Experimental results

formula & method & piezoelectric coefficient d26 [pC/N] \\
\hline
SiO2 (quartz, Y-cut, thickness shear mode) & experiment & 4.4 \\